Experimental results

compound	Curie temperature (experimental) [K]
ErAl2	13
LaFe11.4Si1.6H1.5 (NaZn13 type)	323
EuErCuTe3 (Cmcm, ferrimagnet, from Néel-model fit of measured susceptibility)	4.2
Fe7Se8	449
Pr0.5Sr0.5MnO3 (made by ball milling, 12 h milled)	240
Y2Fe17N2.5	694
Ce0.6Pr0.4Al2 (in a field of 19 kOe)	17
LuCu3Fe4O12 (perovskite, ferrimagnetic, approximate)	240
CaCu3Mn4O12 (Im-3, A-site-ordered perovskite)	355
La(Fe0.861Si0.139)13	211
La0.765Sm0.085K0.15MnO3	170
EuFe1.8Ni0.2As2 (Eu sublattice, Fe nonmagnetic)	20
FeCo2Si (Heusler, cF16)	1100
Rb0.88Mn(Fe(CN)6)0.96(H2O)0.6 (LT phase, in 10 Oe field)	12
Nd0.5Sr0.5MnO3 (ferromagnetic-paramagnetic transition; antiferromagnetic charge-ordered below 152 K)	272
La1.2Sr1.8Mn2O6.97 (ceramic, abrupt magnetization increase on cooling)	120
SmZn	125
Gd0.9Dy0.1	285
Mn2O3 (I41/amd, γ, tetragonal spinel-like)	39
Ni45Fe5Mn25Ga25 (austenite)	399
NpAl2 (Fd-3m, cubic Laves phase)	55.8
PdMnSb	500
Er0.8Pr0.2 (polycrystal)	32.9
NdFe10SiC0.5	410
Tl2Mn2O7 (α-pyrochlore)	142
La0.67Ca0.33MnO3 (approximate)	250
UP0.63Se0.37 (polycrystal)	113
ErRh4B4 (tetragonal, on cooling, superconductivity lost, zero field)	0.9
TbRh4B4	7.4
Tb (hcp, ferromagnet to helical antiferromagnet)	220
La0.7Sr0.3Mn0.85Cu0.15O3 (R-3c, rhombohedral)	250
Sr2FeMoO6 (double perovskite, approximate)	418